composition	unit cell (measured)
Cu3GdS3 (monoclinic Cu3SmS3 type)	a = 6.39 Å, b = 6.78 Å, c = 7.07 Å
CsO2 (I4/mmm, CaC2 type, larger face-centred tetragonal cell)	a = 6.29 Å
Na (bcc, 0 K)	a = 4.22 Å
SrPb3 (tetragonally deformed L1_2)	a = 4.96 Å, c = 5.03 Å
Ni(H2O)6SnCl6 (J6_1 type)	a = 10.62 Å, c = 10.8 Å
CaAl2Si2O8 (P63/mcm, hexagonal)	a = 5.11 Å, c = 14.73 Å
Pr1.5Sm0.5PbSi2S8 (trigonal)	a = 8.95 Å, c = 26.56 Å
CoZrF6 (R-3, powder, LiSbF6 type, 50 K)	a = 5.47 Å, c = 13.98 Å
Fe2O3 (maghemite, cubic defect spinel)	a = 8.32 Å
Sn2P2Se6 (monoclinic)	a = 6.83 Å
CaAl2(CO3)2(OH)4(H2O) (kochsándorite)	a = 15.56 Å, b = 5.59 Å, c = 9.11 Å
Ca0.5Zr2P3O12 (powder, NASICON (NZP) type)	a = 8.8 Å, c = 22.8 Å
MgSiF6(H2O)6	a = 8.44 Å, b = 9.49 Å, c = 6.48 Å
Na9.36Si136 (Fd-3m, powder, type II clathrate)	a = 14.62 Å
Bi0.85Er0.15FeO3 (R3c, film, rhombohedral perovskite, nominal composition, coexisting with Pnma phase)	a = 5.48 Å, c = 13.64 Å
Pb15Mg4Nb8Ti3O45 (ceramic, monoclinic Cm perovskite, 298 K)	a = 5.7 Å, b = 5.69 Å, c = 4.03 Å
Cs2TeO3 (P321)	a = 6.79 Å, c = 7.97 Å
Fe2N (hexagonal)	a = 4.79 Å, c = 4.42 Å
NbSb2 (monoclinic)	a = 10.24 Å, b = 3.63 Å, c = 8.33 Å
EuB6 (cubic)	a = 4.16 Å
K2B4O7(H2O)4 (orthorhombic)	a = 11.77 Å, b = 12.8 Å, c = 6.83 Å
YbGeS3 (triclinic)	a = 8.16 Å, b = 8.39 Å, c = 11.59 Å
Ca5(PO4)3OH (P63/m, hydroxylapatite, 298 K)	a = 9.42 Å, c = 6.88 Å
BaMnO4 (barite type)	a = 7.3 Å, b = 9.06 Å, c = 5.47 Å
SiO2 (P3121, powder, alpha quartz, 298 K)	a = 4.91 Å, c = 5.41 Å
FeO (rock-salt)	a = 4.31 Å
Cu2HgGeS4 (wurtz-stannite, 300 K)	a = 7.68 Å, b = 6.54 Å, c = 6.32 Å
TiS3	b = 3.4 Å, c = 8.78 Å
NbB2 (ε, hexagonal)	a = 3.09 Å, c = 3.3 Å
Zr0.93Mg0.07O1.93 (powder, tetragonal, pseudo-cubic fluorite-type cell, nominal composition, calcined at 1150 C, 15% monoclinic also present)	a = 5.1 Å, c = 5.13 Å
NbFeSb (F-43m, half-Heusler)	a = 5.95 Å
PrOI (P4/nmm, PbFCl type)	a = 4.09 Å, c = 9.16 Å